compound	diffusion prefactor D0 (experimental) [cm²/s]
Pb (2.0 at.% Bi, for Bi, 500 to 560 K)	0.0018
Al (for Cu, 648 to 892 K)	1.3